{"formula": "Fe (approximate value, pure iron)", "source": "experimental", "Vickers hardness [kgf/mm²]": 60}
{"formula": "Nb0.7Zr0.3 (polycrystal, arc-melted, as cast, 4.2 K)", "source": "experimental", "Vickers hardness [kgf/mm²]": 430}
{"formula": "Y", "source": "experimental", "Vickers hardness [kgf/mm²]": 40}
{"formula": "Pt0.8716Ga0.1284 (polycrystal, solution treated)", "source": "experimental", "Vickers hardness [kgf/mm²]": 175}
{"formula": "TiN (film, wear-resistant coating)", "source": "experimental", "Vickers hardness [kgf/mm²]": 2000}
{"formula": "KBr (literature value)", "source": "experimental", "Vickers hardness [kgf/mm²]": 7.2}
{"formula": "Mo0.9888Ir0.0112 (300 K)", "source": "experimental", "Vickers hardness [kgf/mm²]": 267}
{"formula": "Pt (99.9% purity, 773 K)", "source": "experimental", "Vickers hardness [kgf/mm²]": 50}
{"formula": "CrN (fcc)", "source": "experimental", "Vickers hardness [kgf/mm²]": 1090}
{"formula": "W0.53NbMoTa (polycrystal, bcc, as laser-clad deposit, some gas porosity)", "source": "experimental", "Vickers hardness [kgf/mm²]": 498}
{"formula": "Pt0.552Rh0.448 (298 K)", "source": "experimental", "Vickers hardness [kgf/mm²]": 125}
{"formula": "TaC (Fm-3m, NaCl type, microhardness, 50 g load)", "source": "experimental", "Vickers hardness [kgf/mm²]": 1800}
{"formula": "Fe0.65Ni0.35 (Fm-3m, fcc, annealed, 298 K)", "source": "experimental", "Vickers hardness [kgf/mm²]": 130}
{"formula": "U (polycrystal, α, fine-grain, 300 K)", "source": "experimental", "Vickers hardness [kgf/mm²]": 250}
{"formula": "ZrB2 (HV 0.05 (50 gf load))", "source": "experimental", "Vickers hardness [kgf/mm²]": 2250}
{"formula": "Ta (annealed, gas-free)", "source": "experimental", "Vickers hardness [kgf/mm²]": 50}